Experimental results

| composition | Young's modulus [GPa], experimental |
|---|---|
| SiO2 (amorphous, quartz glass fibre, 99.9% pure) | 78 |
| Cr0.52Al0.48N (Fm-3m, film, B1 NaCl type, sputtered 600 nm film on Si(100), nanocrystalline) | 255 |